Measured properties

Measurements on NH4Cu7S4 (I-4) yield a unit cell of a = 10.25 Å, c = 3.84 Å.